Measured properties

- Si (for B): diffusion prefactor D0 (measured) 1 cm²/s
- Ag0.72Cd0.28 (for Ag, 778 to 1013 K): diffusion prefactor D0 (measured) 0.16 cm²/s
- NaAl11O17 (P63/mmc, β-alumina, for Na, in the basal plane, 298 to 673 K): diffusion prefactor D0 (measured) 0.00024 cm²/s
- ZnO (polycrystal, for Zn, 990 to 1050 K): diffusion prefactor D0 (measured) 10 cm²/s
- W (α, interdiffusion at 5 at.% Ru, from highest temperatures, for Ru, 1573 to 2298 K): diffusion prefactor D0 (measured) 0.0055 cm²/s
- Ni0.494Co0.506 (60Co tracer, for Co, 853 to 1253 K): diffusion prefactor D0 (measured) 0.18 cm²/s
- Si (for As): diffusion prefactor D0 (measured) 8.8 cm²/s
- Ni53Sb47 (P63/mmc, B8_2, for Ni, along c): diffusion prefactor D0 (measured) 0.069 cm²/s
- Si (for Cr, 1200 to 1500 K): diffusion prefactor D0 (measured) 0.01 cm²/s
- SiO2 (amorphous, film, borosilicate glass source, N2, for B): diffusion prefactor D0 (measured) 0.00074 cm²/s
- Pb0.255Tl0.745 (polycrystal, for Tl, 479 to 596 K): diffusion prefactor D0 (measured) 0.19 cm²/s
- Al2O3 (R-3c, α, for O, 1750 to 1950 K): diffusion prefactor D0 (measured) 277 cm²/s
- Al (for Ni, 742 to 924 K): diffusion prefactor D0 (measured) 4.4 cm²/s
- Si (effective diffusivity of interstitial, kick-out mechanism, highly dislocated Si, for Au, 1223 to 1563 K): diffusion prefactor D0 (measured) 0.46 cm²/s
- Mg (polycrystal, extruded, high purity, for Mg, 741 to 900 K): diffusion prefactor D0 (measured) 1 cm²/s
- Au0.98Ni0.02 (chemical interdiffusion, for Ni, 1123 to 1248 K): diffusion prefactor D0 (measured) 0.043 cm²/s
- Ti0.98Al0.02 (β, interdiffusion, for Al, 1256 to 1523 K): diffusion prefactor D0 (measured) 1.4e-05 cm²/s
- V (Im-3m, bcc, for V): diffusion prefactor D0 (measured) 0.28 cm²/s
- W (for W): diffusion prefactor D0 (measured) 0.08 cm²/s
- Fe (for Ni, 1409 to 1673 K): diffusion prefactor D0 (measured) 3 cm²/s
- Co (β, for Co, 1045 to 1321 K): diffusion prefactor D0 (measured) 0.5 cm²/s
- Al2O3 (ceramic, for H, 1473 to 1723 K): diffusion prefactor D0 (measured) 0.00011 cm²/s
- Fe (Im-3m, α, for C): diffusion prefactor D0 (measured) 0.0079 cm²/s
- RbBr (for Rb, 873 to 1033 K): diffusion prefactor D0 (measured) 3.1 cm²/s